Bi₄Ti₃O₁₂ is known to have a gap of about 3.1 eV. For Ti₃GeC₂, the gap is zero. With a gap of around 1.65 eV, TiOBr is a semiconductor. Ti₂S is a metal (Eg = 0 eV).